Values from experiment

Ni (fcc, for H) by measurement -> diffusion prefactor D0 0.0048 cm²/s
U0.05Zr0.95 (γ, chemical interdiffusion, for U-Zr, 1223 to 1348 K) by measurement -> diffusion prefactor D0 0.087 cm²/s